According to lab measurements, AuBrSe (bridging Se, longer of two distances, for Au-Se) has a bond length of 2.49 Å.
In the laboratory, DyMn2O5 (Pbam, Mn3+ site, square pyramid, single bond, for Mn-O) shows a bond length of 2.02 Å.
According to lab measurements, Fe40Ni40P20 (amorphous, for P-Fe) has a bond length of 2.26 Å.
In the laboratory, CrPS4 (C2, mean, for Cr-S) shows a bond length of 2.43 Å.
According to lab measurements, Ca4Si6O15(OH)2(H2O)5 (anomalous 11 A tobermorite, MDO2 polytype, average over Ca-O polyhedra, refined structure, for Ca-O) has a bond length of 2.459 Å.
In the laboratory, KNO2 (Cm, monoclinic, for K-O) shows a bond length of 2.75 Å.
According to lab measurements, FeSiO3 (orthoferrosilite, tetrahedron mean, site SiB, for Si-O) has a bond length of 1.638 Å.
In the laboratory, KCl0.96Br0.04 (for K-Br, 80 K) shows a bond length of 3.195 Å.
In the laboratory, CoSe2 (for Co-Se) shows a bond length of 2.45 Å.
According to lab measurements, IBr (intramolecular, for I-Br) has a bond length of 2.52 Å.
In the laboratory, Ca4AlSi(SO4)F13(H2O)12 (Fd-3, chukhrovite, shorter of two Ca-F distances, for Ca-F) shows a bond length of 2.361 Å.
According to lab measurements, MgO2 (Pa-3, pyrite, within the peroxide ion, for O-O) has a bond length of 1.5 Å.
In the laboratory, NaMo4O6 (P4/mbm, for Na-O) shows a bond length of 2.74 Å.
In the laboratory, Ca2Fe2O5 (Imma, powder, brownmillerite, mean Fe(1)-O(1) in octahedra, not the shorter tetrahedral bonds, for Fe-O, 1273 K) shows a bond length of 1.982 Å.
In the laboratory, CaGa2 (P6/mmm, AlB2 type, for Ga-Ga) shows a bond length of 2.5 Å.
In the laboratory, Mg2SiO4 (Pnma, forsterite, mean over SiO4 tetrahedron, for Si-O, 298 K) shows a bond length of 1.634 Å.